compound, source, formation enthalpy [kJ/mol]
"Cr5Si3 (tetragonal, 298 K)", experimental, -211.3
Dy2O3, experimental, -1871
Th3Si2 (298 K), experimental, -279.6
Na2CO3 (298 K), experimental, -1136
"FeS2 (Pa-3, pyrite, 298.15 K)", experimental, -178.2
Nd2O3 (298 K), experimental, -1796.6
Ca3SiO5 (298 K), experimental, -2881
Ca4Al2Fe2O10 (298 K), experimental, -5080